Experimental results

composition	bond length (measured) [Å]
SiP2O7 (AI, mean of six Si-O in SiO6 octahedron, fourth Si site of symmetry 1, for Si-O)	1.8
CuP2 (mP12, CuP2 type, shortest P-P distance, for P-P)	2.2
BeF2 (amorphous, for Be-F)	1.5
Mn2SiO4 (Pnma, olivine, mean over the tetrahedron, for Si-O)	1.6
Na3AlH6 (for Al-H)	1.8
NaLiAl2(Al2Si2)O10(OH)2 (C2, ephesite-1M, mean over tetrahedral site T(1), about Si0.04Al0.96, for Al-O)	1.8
Co2SiO4 (Imma, beta (modified spinel), mean, M2 octahedron, for Co-O)	2.1
OsP2 (Pnnm, marcasite/loellingite type, four of the six cation-anion bonds, for Os-P, 298 K)	2.4
Th (α, fcc, for Th-Th, 298 K)	3.6
Ca2B6O11(H2O)5 (colemanite, phase I, water O(9)-H(96), for O-H, 296 K)	0.99
SbO(H2PO4)(H2O) (shortest Sb(III)-O distance, for Sb-O)	2
NdB6 (Pm-3m, CaB6 type, for Nd-B)	3